Measured properties

As measured, Tl4CdI6 is found to have a band gap of 2.8 eV. As measured, PdSe2 (Pbca, polycrystal, orthorhombic, thermal gap, p-type) is found to have a band gap of 0.4 eV. As measured, BN (hexagonal (α-BN), approximate) is found to have a band gap of 6.0 eV. As measured, Cu2ZnSnSe4 (film) is found to have a band gap of 1.01 eV. SiC (F-43m, 3C) was studied experimentally, and its band gap equals 2.5 eV. As measured, AlAs is found to have a band gap of 2.18 eV. AlAs (approximate value) was studied experimentally, and its band gap equals 2.1 eV. As measured, B12As2 is found to have a band gap of 3.2 eV. ZnLa2Se4 was studied experimentally, and its band gap equals 1.86 eV. Ag2O (cubic) was studied experimentally, and its band gap equals 1.2 eV. MoSe2 (valence edge to conduction band minimum, photoexcited surface, excite-probe photoemission) was studied experimentally, and its band gap equals 1.1 eV. GaAs (intrinsic, 300 K) was studied experimentally, and its band gap equals 1.42 eV. Cu0.99In0.01WO4 (polycrystal, approximate, In-doped n-type) was studied experimentally, and its band gap equals 2.0 eV. PbTe (approximate) was studied experimentally, and its band gap equals 0.3 eV. As measured, SiC (P63mc, 2H, indirect, exciton energy gap, optical measurements, 4 K) is found to have a band gap of 3.33 eV. As measured, Mg0.34Zn0.66O (P63mc, film, wurtzite) is found to have a band gap of 4.05 eV. Ga0.515In0.485P (film, direct, OMVPE layer, photoluminescence) was studied experimentally, and its band gap equals 1.9 eV. Ga0.49In0.51P (300 K) was studied experimentally, and its band gap equals 1.88 eV. AlAs (298 K) was studied experimentally, and its band gap equals 2.17 eV. As measured, Pb2P2Se6 (P21/c, monoclinic, indirect) is found to have a band gap of 1.88 eV. MoSe2 (2H, bulk) was studied experimentally, and its band gap equals 1.09 eV. As measured, Pb0.99Mn0.01Se (direct, optical absorption, 300 K) is found to have a band gap of 0.32 eV. As measured, Si (Fd-3m, diamond, 300 K) is found to have a band gap of 1.12 eV. GaInO3 (C2/m, β-Ga2O3 type, approximate) was studied experimentally, and its band gap equals 3.3 eV. GaS (hexagonal, indirect) was studied experimentally, and its band gap equals 2.59 eV. As measured, HgSb4S8 is found to have a band gap of 1.68 eV. Al0.48In0.52As (zincblende) was studied experimentally, and its band gap equals 1.45 eV. As measured, P (black phosphorus, 300 K) is found to have a band gap of 0.31 eV. TiO2 (I41/amd, anatase, bulk, well-crystallized) was studied experimentally, and its band gap equals 3.2 eV. As measured, GaN (P63mc, wurtzite, direct, 298 K) is found to have a band gap of 3.34 eV. As measured, Ag0.22In0.22Zn1.56S2 (solid solution photocatalyst, loaded with 3 wt% Pt) is found to have a band gap of 2.3 eV. Ag2S (approximate, photoconductivity long-wavelength limit, 298 K) was studied experimentally, and its band gap equals 0.9 eV.